## InP (semi-insulating, at 5-18 GHz, 300 K)
Lab-measured results
static permittivity: 12.55

## PbMoO4 (eps33, along c, 297.5 K)
Lab-measured results
static permittivity: 40.6

## Al2O3 (approximate value)
Lab-measured results
static permittivity: 10

## GaAs (300 K)
Lab-measured results
static permittivity: 12.91